Experimental results

MnTiO3 (Pnma, perovskite, GdFeO3 type (MnTiO3 III), isothermal) by measurement -> bulk modulus 227 GPa
MgSiO3 (Pnma, bridgmanite, isothermal) by measurement -> bulk modulus 251 GPa